[measured] TbB6 (approximate): Néel temperature = 22 K
[measured] Sm (α-rhomb, hexagonal sites): Néel temperature = 106 K
[measured] MnSe (Fm-3m, NaCl(B1) type, approximate, sensitive to thermal history): Néel temperature = 130 K
[measured] CuMnSb (F-43m, C1_b half-Heusler): Néel temperature = 55 K
[measured] CoCl2 (R-3m, CdCl2 type): Néel temperature = 24.71 K
[measured] Ni(OH)2 (bulk): Néel temperature = 25.75 K
[measured] UPt3 (small-moment order, short-ranged, possibly defect-induced): Néel temperature = 5 K
[measured] LuFe6Ge6 (P6/mmm, HfFe6Ge6 type): Néel temperature = 452 K
[measured] NiO: Néel temperature = 525 K
[measured] Pr0.75Gd0.25B4: Néel temperature = 18.8 K
[measured] NiCl2 (hexagonal layer): Néel temperature = 50 K
[measured] Eu (first-order transition): Néel temperature = 88.5 K
[measured] USb2 (powder): Néel temperature = 202.5 K
[measured] ErNi2B2C: Néel temperature = 5.9 K
[measured] Cr2Se3 (rhombohedral): Néel temperature = 43 K
[measured] RbMnF4 (powder): Néel temperature = 3.7 K
[measured] CoCl2(H2O)2 (deuterated): Néel temperature = 17.5 K
[measured] CeFeAsO (Ce sublattice ordering, Fe orders much higher): Néel temperature = 4.4 K
[measured] LaTiO3 (Pnma, powder, GdFeO3 type, canted antiferromagnet, onset of net ferromagnetic ordering): Néel temperature = 150 K
[measured] YBa2(Cu0.91Fe0.09)3O6.1 (tetragonal, Cu(2) site, Fe probe): Néel temperature = 415 K
[measured] NaFeF4 (crystalline): Néel temperature = 111.5 K
[measured] Fe3F8(H2O)2 (C2/m, Fe3+ sublattice orders; Fe2+ orders only below 35 K): Néel temperature = 157 K
[measured] FeBr2 (P-3m1, CdI2 type): Néel temperature = 14.2 K
[measured] CuCl2(H2O)2: Néel temperature = 4.32 K